Values from experiment

- PrH2.84: density (measured) 5.56 g/cm³
- Zn (hexagonal, 77 K): density (measured) 7.262 g/cm³
- KHg11 (Pm-3m, BaHg11 type, X-ray density from lattice parameters): density (measured) 12.46 g/cm³
- CaTeO2(CO3) (Pbca, mroseite, X-ray density): density (measured) 4.171 g/cm³